- SiC (P63mc, 6H, 300 K): band gap (measured) 3.0 eV
- Sn2SbSe2I3: band gap (measured) 1.2 eV
- Ga2O3 (R-3c, α, corundum, direct): band gap (measured) 5.3 eV
- SrTiO3 (perovskite): band gap (measured) 3.2 eV
- AlN (P63mc, wurtzite, high purity, 300 K): band gap (measured) 5.9 eV
- Ga2O3 (β): band gap (measured) 4.5 eV
- CuInSe2 (film, epitaxial film, free exciton line plus calculated 7.6 meV exciton binding energy, photoluminescence, 2 K): band gap (measured) 1.0 eV
- AlAs (at 0 or 4 K, 4 K): band gap (measured) 2.2 eV
- GaAs (liquid helium temperature, 4.2 K): band gap (measured) 1.5 eV
- Ag2S (direct, optical, bulk form): band gap (measured) 1.0 eV
- FeNb2O6 (columbite, Fe2+ to Nb5+ charge transfer): band gap (measured) 2.1 eV
- ZnO (average over anisotropy, 300 K): band gap (measured) 3.3 eV
- Pb0.87Sr0.13Te: band gap (measured) 0.6 eV
- SiC (21R, 4 K): band gap (measured) 2.9 eV
- CdSe (direct; zincblende and wurtzite not distinguished, 300 K): band gap (measured) 1.7 eV
- Bi0.88Sb0.12 (approximate, claimed maximum gap of the alloy series): band gap (measured) 0.014 eV
- HfO2 (film, ALD film on Ge): band gap (measured) 5.6 eV
- AlSb (F-43m, zinc blende, indirect, 300 K): band gap (measured) 1.6 eV
- InP (Zn-doped, p-type): band gap (measured) 1.4 eV
- AlN (F-43m, zincblende): band gap (measured) 5.3 eV
- Gd2Ti2O7 (powder): band gap (measured) 3.5 eV
- InP (zero-temperature gap Eg0): band gap (measured) 1.4 eV
- ZrO2 (cubic, direct): band gap (measured) 6.1 eV
- AlN (strain-free, from free exciton energies, 2 K): band gap (measured) 6.1 eV